Reported measurements

## TiO (β, cubic)
Measured results
melting point: 2020 K

## BeO
Measured results
melting point: 2720 K

## OsOF5 (I)
Measured results
melting point: 332 K

## Sn (I41/amd, β-Sn (white))
Measured results
melting point: 505 K

## Pr2Co3(NO3)12(H2O)24 (congruent, hydrate melting)
Measured results
melting point: 370 K

## ZnO
Measured results
melting point: 2300 K

## ZnSe (F-43m, sphalerite)
Measured results
melting point: 1790 K

## ErB66 (uncertainty 100 K)
Measured results
melting point: 2420 K

## Se (equilibrium, chain-polymer crystal)
Measured results
melting point: 490 K

## H2 (solid, tritium, T2)
Measured results
melting point: 21 K

## H3PO3
Measured results
melting point: 348 K

## Rn (triple point)
Measured results
melting point: 202 K

## Al2O3 (α)
Measured results
melting point: 2300 K

## MgO
Measured results
melting point: 3070 K

## Cd2SiO4
Measured results
melting point: 1520 K

## Cu (fcc)
Measured results
melting point: 1350 K

## Na2Cs (incongruent (peritectic))
Measured results
melting point: 265 K

## CaTiSiO5 (sphene)
Measured results
melting point: 1670 K

## PtTe2
Measured results
melting point: 1470 K

## La2S3
Measured results
melting point: 2570 K

## LiNO3
Measured results
melting point: 526 K

## GaI3
Measured results
melting point: 485 K

## Mo3Si (Pm-3n, A15)
Measured results
melting point: 2290 K

## NaHSO4
Measured results
melting point: 459 K